Measured properties

| formula | unit cell, measured |
|---|---|
| Ca10(PO4)6CO3 (apatite, 5.83 wt% CO3, substituting for OH) | a = 9.57 Å, c = 6.86 Å |
| Ga2S3 (F-43m, sphalerite) | a = 5.182 Å |
| FeS (hexagonal) | a = 5.97 Å, c = 11.74 Å |
| NbSe2 (P63/mmc, 2H, quoted as in-plane atomic spacing) | a = 3.5 Å |
| (Pb2FeS3)0.58NbS2 (NbS2 (H) subcell of misfit layer compound) | a = 3.328 Å, b = 5.795 Å, c = 14.081 Å |
| Li2SO4(H2O) | a = 8.18 Å, b = 4.87 Å, c = 5.45 Å |
| TiCu (P4/nmm, TiCu type (B11), Ti-rich side) | a = 3.11 Å |
| GeS (orthorhombic, GeS type) | a = 4.298 Å, b = 10.44 Å, c = 3.647 Å |
| MnBi (NiAs type) | a = 4.309 Å, c = 6.132 Å |
| CoCr (σ tP30) | a = 8.76 Å |
| Pu2S3 (α, orthorhombic, α-Ce2S3 type) | a = 7.39 Å, b = 15.32 Å, c = 3.98 Å |
| TiFe (superlattice lines not definitely detectable) | a = 2.976 Å |